compound	heat capacity (lab-measured) [cal/(mol K)]
As2O5 (298 K)	27.8
FeTe2 (298 K)	17.6
Nd2O3 (hexagonal, 298 K)	26.6
Sc2O3 (mean value over a temperature interval, 295 K)	24.84
(CdSO4)3(H2O)8 (290 to 294 K)	153.9
BeSO4(H2O)4 (298 K)	51.77
RbI (298 K)	12.5
PbCl2 (298 K)	18.2
AlSb (273.15 K)	10.92
NaCN (298 K)	16.4
K (bcc, 293 K)	6.65
LiI (Fm-3m, rock-salt)	13.027